Q: What band gap has been measured for CuCl (F-43m, sphalerite, direct, 4.2 K)?
A: 3.4 eV.

Q: What band gap has been measured for CdTe (bulk crystal)?
A: 1.5 eV.

Q: What band gap has been measured for AgInSe2 (direct, electroreflectance, 300 K)?
A: 1.24 eV.

Q: What band gap has been measured for GaAs0.86Sb0.14 (polycrystal, photoconductivity, 300 K)?
A: 1.2 eV.

Task: give the experimental result for PbTe (0 K).
Answer: band gap 0.2 eV

Q: What band gap has been measured for Tl6I4Se (tetragonal, direct)?
A: 1.86 eV.

Task: give the experimental result for GaAs (semi-insulating substrate).
Answer: band gap 1.43 eV

Task: give the experimental result for HgS (P3121, cinnabar (α)).
Answer: band gap 2.1 eV

Task: give the experimental result for CdSe (P63mc, wurtzite).
Answer: band gap 1.73 eV

Task: give the experimental result for Ga2O3 (300 K).
Answer: band gap 4.85 eV

Task: give the experimental result for AlAs (zincblende, 0 K).
Answer: band gap 2.25 eV

Q: What band gap has been measured for Ge0.9Si0.1 (indirect)?
A: 0.77 eV.

Q: What band gap has been measured for SiC (3C, indirect)?
A: 2.39 eV.

Q: What band gap has been measured for KTaO3 (n-type)?
A: 3.5 eV.

Q: What band gap has been measured for CuInSe2 (I-42d, chalcopyrite)?
A: 0.98 eV.

Task: give the experimental result for In0.53Al0.11Ga0.36As (300 K).
Answer: band gap 0.89 eV

Q: What band gap has been measured for HgIn2Te4 (298 K)?
A: 0.86 eV.

Task: give the experimental result for InN (P63mc, wurtzite, 0 K).
Answer: band gap 0.69 eV

Q: What band gap has been measured for Ga0.5In0.5P (film, completely disordered group-III sublattice, grown on (-111) GaAs, photoluminescence, 298 K)?
A: 1.92 eV.

Q: What band gap has been measured for AlN (P63mc, wurtzite, direct, 5 K)?
A: 6.28 eV.

Q: What band gap has been measured for La2PbSe4 (p-type)?
A: 1.26 eV.

Q: What band gap has been measured for WS2 (2H, indirect)?
A: 1.3 eV.

Task: give the experimental result for Al2O3 (R-3c, α).
Answer: band gap 8.3 eV

Q: What band gap has been measured for Cs2TiBr6 (powder)?
A: 2.0 eV.

Q: What band gap has been measured for FeSb2 (from temperature dependence of quadrupole splitting, 6.4-540 K, Mössbauer quadrupole splitting)?
A: 0.03 eV.

Q: What band gap has been measured for CdS?
A: 2.46 eV.

Q: What band gap has been measured for ZnTe (300 K)?
A: 2.24 eV.

Q: What band gap has been measured for GaAs (298 K)?
A: 1.38 eV.

Task: give the experimental result for TiO2 (stoichiometric).
Answer: band gap 3.2 eV

Q: What band gap has been measured for CdTe (extrapolated to 0 K, 0 K)?
A: 1.61 eV.

Q: What band gap has been measured for CoSb3 (from Shubnikov-de Haas data, p-type, Shubnikov-de Haas)?
A: 0.04 eV.

Q: What band gap has been measured for AlAs (F-43m, zincblende, indirect, minimum at X, 300 K)?
A: 2.15 eV.